{"formula": "Hg0.8Cd0.2Te (5e+14 carriers per cm³, n-type, 77 K)", "source": "experimental", "electron mobility [cm²/(V s)]": 210000}
{"formula": "InSb (film, 1e+17 carriers per cm³, n-type evaporated epitaxial film, 298 K)", "source": "experimental", "electron mobility [cm²/(V s)]": 15000}
{"formula": "GaSb (majority carrier, lightly doped, 300 K)", "source": "experimental", "electron mobility [cm²/(V s)]": 5000}
{"formula": "SiC (P63mc, 3e+16 carriers per cm³, 6H, n-type, sublimation-grown bulk)", "source": "experimental", "electron mobility [cm²/(V s)]": 200}
{"formula": "AlSb (F-43m, zincblende, typical moderately doped material, 300 K)", "source": "experimental", "electron mobility [cm²/(V s)]": 200}
{"formula": "CuInS2 (I-42d, 3e+16 carriers per cm³, chalcopyrite, n-type, annealed under minimum S or Se pressure, 298 K)", "source": "experimental", "electron mobility [cm²/(V s)]": 200}
{"formula": "SiC (4H, low-field, n-type, doping 1e17 cm-3)", "source": "experimental", "electron mobility [cm²/(V s)]": 610}
{"formula": "Al0.48In0.52As (300 K)", "source": "experimental", "electron mobility [cm²/(V s)]": 900}
{"formula": "InN (P63mc, film, 3.4e+18 carriers per cm³, wurtzite, n-type, 2300 nm c-plane film, includes surface accumulation layer, Hall)", "source": "experimental", "electron mobility [cm²/(V s)]": 1450}
{"formula": "GaAs (film, 4.6e+14 carriers per cm³, 4.25 um thick layer, Hall, 300 K)", "source": "experimental", "electron mobility [cm²/(V s)]": 6000}
{"formula": "In2O3 (film, 4e+19 carriers per cm³, oxygen-deficient InxOy, undoped, spray-deposited)", "source": "experimental", "electron mobility [cm²/(V s)]": 30}
{"formula": "In2O3 (film, 1.4e+21 carriers per cm³, Sn-doped (ITO), e-beam evaporated, Hall)", "source": "experimental", "electron mobility [cm²/(V s)]": 103}
{"formula": "GaAs (film, 2.5e+18 carriers per cm³, n-type, Ge-doped, amphoteric dopant)", "source": "experimental", "electron mobility [cm²/(V s)]": 1000}
{"formula": "HgTe (F-43m, zinc blende)", "source": "experimental", "electron mobility [cm²/(V s)]": 20000}
{"formula": "GaAs (1e+17 carriers per cm³, doped, 1e17 cm-3)", "source": "experimental", "electron mobility [cm²/(V s)]": 4300}
{"formula": "SiC (6H, Hall, 600 K)", "source": "experimental", "electron mobility [cm²/(V s)]": 20}